{"formula": "(NH4)3B15O20(OH)8(H2O)4 (C2/c, ammonioborite)", "source": "lab-measured", "density [g/cm³]": 1.765}
{"formula": "Ba0.99Ce0.01HfO3 (ceramic, cubic)", "source": "lab-measured", "density [g/cm³]": 8.5}
{"formula": "Be3Al2Si6O18 (P6/mcc, beryl, 298 K)", "source": "lab-measured", "density [g/cm³]": 2.641}
{"formula": "Al (commercial purity 99.5%, 293 K)", "source": "lab-measured", "density [g/cm³]": 2.7}
{"formula": "Cu2Te", "source": "lab-measured", "density [g/cm³]": 7.27}
{"formula": "FeS2 (Pa-3, pyrite, X-ray density)", "source": "lab-measured", "density [g/cm³]": 5.01}
{"formula": "Cu (deoxidized)", "source": "lab-measured", "density [g/cm³]": 8.89}
{"formula": "RbCoF3 (Pm-3m, perovskite (cubic), 295 K)", "source": "lab-measured", "density [g/cm³]": 4.757}
{"formula": "Ba3NaSi2B7O16(OH)4 (C2/c, garrelsite, measured specific gravity)", "source": "lab-measured", "density [g/cm³]": 3.68}
{"formula": "Ba(La0.5Ta0.5)O3 (perovskite-type)", "source": "lab-measured", "density [g/cm³]": 7.033}
{"formula": "SiCl4 (solid)", "source": "lab-measured", "density [g/cm³]": 1.9}
{"formula": "BeO (hexagonal)", "source": "lab-measured", "density [g/cm³]": 3.028}
{"formula": "IrF6", "source": "lab-measured", "density [g/cm³]": 4.8}
{"formula": "C (graphite, whisker, from specific gravity)", "source": "lab-measured", "density [g/cm³]": 2.25}
{"formula": "Si (Fd-3m, diamond cubic, 298 K)", "source": "lab-measured", "density [g/cm³]": 2.33}
{"formula": "CoTe1.8", "source": "lab-measured", "density [g/cm³]": 7.739}